Researchers measured In (for Ag, in the basal plane, 298 to 413 K) and found that its activation energy of diffusion is 12.8 kcal/mol.
When SiO2 (amorphous, for He, 653 to 1307 K) is measured, the activation energy of diffusion is 6.6 kcal/mol.
Researchers measured Zr (polycrystal, for S, 870 to 1080 K) and found that its activation energy of diffusion is 44.2 kcal/mol.
Researchers measured KCl (sulfate ion as diffusant, for SO4, 843 to 1013 K) and found that its activation energy of diffusion is 28.4 kcal/mol.
When Ag (for Au) is measured, the activation energy of diffusion is 45.5 kcal/mol.
When Pb (225 C to melting point, for Cu) is measured, the activation energy of diffusion is 8 kcal/mol.
Researchers measured Fe (polycrystal, α, for Co, 911 to 1041 K) and found that its activation energy of diffusion is 62.2 kcal/mol.
When Al0.812Zn0.188 (polycrystal, for Al, 603 to 733 K) is measured, the activation energy of diffusion is 27.1 kcal/mol.
When Ag0.83Au0.17 (for Ag, 903 to 1283 K) is measured, the activation energy of diffusion is 44.05 kcal/mol.
Researchers measured Al (chemical diffusion, 0.03 at.% Be, for Be, 773 to 908 K) and found that its activation energy of diffusion is 43.1 kcal/mol.
Researchers measured TiO2 (P42/mnm, rutile, extrinsic, about 150 ppm Al2O3, for Ti, along c) and found that its activation energy of diffusion is 61.4 kcal/mol.
Researchers measured Ti (polycrystal, β, second of two Arrhenius terms, for Ti, 1173 to 1813 K) and found that its activation energy of diffusion is 60 kcal/mol.
When Ni (polycrystal, for Pu, 1298 to 1398 K) is measured, the activation energy of diffusion is 51 kcal/mol.
Researchers measured Ti (polycrystal, β, higher-energy term of two, for Mn, 1173 to 1873 K) and found that its activation energy of diffusion is 58 kcal/mol.
When Ag0.957Ge0.043 (polycrystal, for Ag, 973 to 1123 K) is measured, the activation energy of diffusion is 44.5 kcal/mol.
Researchers measured TiO2 (P42/mnm, rutile, extrinsic, about 50 ppm Al, for Ti, along c) and found that its activation energy of diffusion is 57 kcal/mol.
Researchers measured U0.27Zr0.73 (polycrystal, for Zr, 1173 to 1338 K) and found that its activation energy of diffusion is 45.5 kcal/mol.
When Pd (polycrystal, for Pd, 1373 to 1523 K) is measured, the activation energy of diffusion is 59.6 kcal/mol.
When Ag (for Ag, 913 to 1228 K) is measured, the activation energy of diffusion is 45.2 kcal/mol.
Researchers measured Tl (P63/mmc, hcp, for Au, along c, 393 to 499 K) and found that its activation energy of diffusion is 2.8 kcal/mol.
When Cr0.51Fe0.49 (polycrystal, for Fe, 1313 to 1673 K) is measured, the activation energy of diffusion is 74.6 kcal/mol.
When Ni (for Cr, 1173 to 1373 K) is measured, the activation energy of diffusion is 66 kcal/mol.
When Fe0.942Ni0.058 (polycrystal, for Ni, 1433 to 1663 K) is measured, the activation energy of diffusion is 73.5 kcal/mol.
Researchers measured Mo (polycrystal, for U, 2073 to 2373 K) and found that its activation energy of diffusion is 75.6 kcal/mol.